Experimental results

Researchers measured Hf (500 K) and found that its Seebeck coefficient is 5.7 μV/K.
When La (1000 K) is measured, the Seebeck coefficient is -1.7 μV/K.
Researchers measured Ge (1e+14 carriers per cm³, n-type, As-doped, 200 K) and found that its Seebeck coefficient is -1200 μV/K.
When Li0.01Mn0.99Se (Fm-3m, ceramic, 4.9e+20 carriers per cm³, NaCl type, p-type, sintered, 300 K) is measured, the Seebeck coefficient is 90 μV/K.